Measured properties

Th(SO4)2(H2O)8 (P21/c, at 589 nm) by measurement -> refractive index 1.5
CaMg0.9Fe0.1Al0.1Si1.9O6 (at 589 nm, clinopyroxene, greatest principal value) by measurement -> refractive index 1.7
Zn2SiO4 (at 589 nm, willemite, single value listed for anisotropic crystal) by measurement -> refractive index 1.7
RbCl (extrapolated to infinite wavelength) by measurement -> refractive index 1.5
CaB2Si2O8 (at 671 nm, danburite, middle principal value) by measurement -> refractive index 1.6
Na2B4O7(H2O)10 (at 656 nm, borax, greatest principal value) by measurement -> refractive index 1.5
Na2ZrSiO5 (at 589 nm, middle principal value) by measurement -> refractive index 1.8
LiB3O5 (at 589 nm, middle principal value) by measurement -> refractive index 1.6
SiO2 (at 633 nm, in the basal plane) by measurement -> refractive index 1.5
NaAlSi2O6 (at 589 nm, jadeite, least principal value) by measurement -> refractive index 1.6
Pb2Zn2Fe5(AsO4)5O4 (P-1, at 589 nm, jamesite, greatest principal value) by measurement -> refractive index 2
MgF2 (green light, in the basal plane) by measurement -> refractive index 1.4
KAlSi3O8 (at 589 nm, amazonstone (microcline), greatest principal value) by measurement -> refractive index 1.5
BeAl2O4 (at 589 nm, middle principal value) by measurement -> refractive index 1.7
LiNH2SO3 (at 589 nm, middle principal value) by measurement -> refractive index 1.5
LiIO3 (at 530 nm, in the basal plane) by measurement -> refractive index 1.9
NaMg2CrSi3O10 (P-1, at 589 nm, krinovite, least principal value) by measurement -> refractive index 1.7
CdSe (at 1529.5 nm, along c, 298 K) by measurement -> refractive index 2.5
Al2SiO5 (at 589 nm, kyanite, single value listed) by measurement -> refractive index 1.7
Al2O3 (R-3c, corundum, electronic long-wavelength limit, extrapolated from dispersion, in the basal plane) by measurement -> refractive index 1.8
KAlO2 (at 589 nm) by measurement -> refractive index 1.6
H3BO3 (P-1, at 589 nm, sassolite, least principal value) by measurement -> refractive index 1.3
AgGaSe2 (at 10000 nm, in the basal plane) by measurement -> refractive index 2.6
Ba0.65Sr0.35TiO3 (film, at 550 nm, laser-deposited on MgO (001) at 800 C, densest film) by measurement -> refractive index 2.4
BiF3 (at 10000 nm, thin-film databook value) by measurement -> refractive index 1.6
PbCl2 (at 589 nm, cotunnite, least principal value) by measurement -> refractive index 2.2
Fe3Si2O5(OH)4 (at 589 nm, greenalite, middle principal value) by measurement -> refractive index 1.7
NaH2AsO4(H2O)1 (at 671 nm, least principal value) by measurement -> refractive index 1.5
Ca0.835Mg0.67Al10.33O17 (β''-alumina, in the basal plane) by measurement -> refractive index 1.7
WO3 by measurement -> refractive index 2.3
TiO2 by measurement -> refractive index 2.7
BaF2 (at 193 nm) by measurement -> refractive index 1.6